Measured properties

composition	melting point (measured) [°C]
ZrCl4 (above sublimation point, under own vapour pressure)	437
PbGa2S4 (congruent)	875
B	2130
CsAlCl4 (congruent)	378
K3Al(SO4)3	654
Ca(NO3)2(H2O)3 (congruent, hydrate in water system)	51.1
Cu (polycrystal, annealed wire)	1083
SmCl3(H2O)6	143
CdSnAs2 (I-42d, chalcopyrite)	588
AgInGeSe4 (orthorhombic, incongruent)	617
H2 (solid, triple point)	-259.23
Sn4Bi10Se19 (monoclinic, congruent)	667
NaEr(SO4)2 (incongruent)	884
Cu2CdGeS4 (incongruent)	1021
Al6Si2O13 (orthorhombic)	1920
W (approximate)	3370